## Fe (α)
Measured results
Curie temperature: 768 °C

## Fe2O3 (Fd-3m, γ (spinel))
Measured results
Curie temperature: 575 °C

## Pt0.767Cr0.233 (ordered fcc, 7.5 wt% Cr, approximate)
Measured results
Curie temperature: 100 °C

## Li0.75Zn0.2Ti0.2V0.25Fe1.6O4 (Fd-3m, ceramic, spinel)
Measured results
Curie temperature: 421 °C

## NiFe1.50Al0.50O4
Measured results
Curie temperature: 430 °C

## SrFe12O19 (commercial oriented magnet)
Measured results
Curie temperature: 450 °C

## BaFe12O19 (permanent magnet material)
Measured results
Curie temperature: 450 °C

## Li0.39Zn0.2Ni0.02Fe2.39O4 (ceramic, spinel)
Measured results
Curie temperature: 560 °C

## CrO2 (P42/mnm, rutile)
Measured results
Curie temperature: 124 °C

## MnAs (P63/mmc, hexagonal, NiAs type)
Measured results
Curie temperature: 45 °C

## NiFe0.5In1.5O4 (slowly cooled from 1400 C)
Measured results
Curie temperature: -145 °C

## Fe0.512Ni0.488 (polycrystal, 50% Ni taken as wt%)
Measured results
Curie temperature: 440 °C

## Cu0.169Ni0.831 (polycrystal, fcc, annealed and slowly cooled)
Measured results
Curie temperature: 177 °C

## Fe63Ge37 (P63/mmc, beta (B8_1))
Measured results
Curie temperature: 230 °C

## MgFe2O4 (Fd-3m, spinel)
Measured results
Curie temperature: 320 °C

## Fe3O4 (inverse spinel, bulk)
Measured results
Curie temperature: 585 °C

## Mn0.48Zn0.48Fe2.08O4.08
Measured results
Curie temperature: 87 °C

## Li0.5Fe2.5O4
Measured results
Curie temperature: 670 °C

## Ni (99% pure)
Measured results
Curie temperature: 360 °C

## Fe0.942Si0.058 (3 wt% Si, grain-oriented)
Measured results
Curie temperature: 740 °C

## Fe3P
Measured results
Curie temperature: 440 °C

## Mn1.09Ga1.07Ge0.84 (P4/nmm, film, MnAlGe type)
Measured results
Curie temperature: 240 °C

## Ni0.488Fe0.512
Measured results
Curie temperature: 470 °C

## Ni0.75Co0.25 (approximate literature value)
Measured results
Curie temperature: 638 °C

## Ni50.4Mn27.2Ga22.5
Measured results
Curie temperature: 102 °C

## Mg0.4Cr0.35Fe0.85O2.2 (nominal composition 40MgO-17.5Cr2O3-42.5Fe2O3 mol%)
Measured results
Curie temperature: 239 °C

## Fe2O3 (maghemite (γ), cubic inverse spinel with vacancies, approximate; converts to hematite on heating)
Measured results
Curie temperature: 645 °C

## BaFe12O19 (magnetoplumbite)
Measured results
Curie temperature: 450 °C

## Sr3UFe2O9 (Fm-3m, cubic perovskite-related, approximate, slightly oxygen deficient)
Measured results
Curie temperature: 38 °C

## Fe3C (Pnma, cementite)
Measured results
Curie temperature: 168 °C

## Y3Fe5O12 (Ia-3d, garnet)
Measured results
Curie temperature: 290 °C

## Fe (99.9% Fe carbonyl iron, sintered)
Measured results
Curie temperature: 770 °C